Measurements on WBe22 yield a density of 3.225 g/cm³.
Measurements on P4O10 (R3c, trigonal, metastable molecular) yield a density of 2.3 g/cm³.
Measurements on ZnF2 (P42/mnm, rutile, X-ray density, 296 K) yield a density of 4.95 g/cm³.
By experiment, one obtains for Be3Al2Si6O18 (beryl (emerald), specific gravity, natural gem) a density of 2.67 g/cm³.
Measurements on LiHo3GeS7 (hexagonal, X-ray density) yield a density of 5.556 g/cm³.
Measurements on CeSI (Pbca, α) yield a density of 5.36 g/cm³.
By experiment, one obtains for Pd0.603Ag0.397 (40 wt% Ag alloy) a density of 11.4 g/cm³.
Measurements on Cu(OCN)2 yield a density of 2.418 g/cm³.
Measurements on V2C (hexagonal, theoretical (fully dense)) yield a density of 5.75 g/cm³.
By experiment, one obtains for LiVO2 (Fd-3m, high-pressure form, cubic) a density of 4.23 g/cm³.
By experiment, one obtains for Au0.941Cu0.059 (298 K) a density of 18.84 g/cm³.
By experiment, one obtains for FeF2(H2O)4 a density of 2.2 g/cm³.
Measurements on Ti2GaN (hexagonal, from lattice parameters) yield a density of 5.73 g/cm³.
By experiment, one obtains for ThO2 (Fm-3m, thorianite) a density of 9.987 g/cm³.
By experiment, one obtains for ThSi (Pnma) a density of 9.03 g/cm³.
Measurements on Pb2Ga2S5 (orthorhombic, calculated from lattice parameters) yield a density of 5.85 g/cm³.
Measurements on BeAl2O4 (Pnma, chrysoberyl) yield a density of 3.75 g/cm³.
By experiment, one obtains for Bi2Te3 (rhombohedral, 293 K) a density of 7.7 g/cm³.
Measurements on PbBiSe2 (tetragonal) yield a density of 8.5 g/cm³.
By experiment, one obtains for Zn5(OH)8(NO3)2(H2O)2 (C2/m) a density of 3.02 g/cm³.
By experiment, one obtains for Ti (P63/mmc, α, close packed hexagonal, theoretical density from lattice constants, 293 K) a density of 4.506 g/cm³.
Measurements on MnFe4(PO4)3(OH)5 (Cmcm, frondelite, calculated from X-ray cell) yield a density of 3.55 g/cm³.
By experiment, one obtains for Ca5(SiO4)2(SO4) (ternesite) a density of 2.95 g/cm³.
By experiment, one obtains for Zn4Si2O7(OH)2(H2O) (Imm2, hemimorphite) a density of 3.48 g/cm³.
By experiment, one obtains for Co(CNS)2 a density of 1.955 g/cm³.
By experiment, one obtains for Fe (P63/mmc, ϵ (hcp), high-pressure phase, extrapolated to zero pressure, 300 K) a density of 8.28 g/cm³.
Measurements on Fe0.430Mg0.570SO4(H2O)7 (monoclinic, 294.15 K) yield a density of 1.781 g/cm³.
Measurements on Ca2SnAl2Si6O18(OH)2(H2O)2 (P21/c, eakerite, calculated from X-ray cell) yield a density of 2.93 g/cm³.
By experiment, one obtains for CaMoO4 (I41/a, powellite (scheelite type), X-ray density, 298 K) a density of 4.256 g/cm³.
By experiment, one obtains for Zn(ClO4)2(H2O)6 (orthorhombic) a density of 2.26 g/cm³.
By experiment, one obtains for WTe2 (orthorhombic) a density of 9.49 g/cm³.
Measurements on Zr0.904Y0.192O2.096 (cubic, 9.6 mol% Y2O3-stabilised, contains some HfO2) yield a density of 5.948 g/cm³.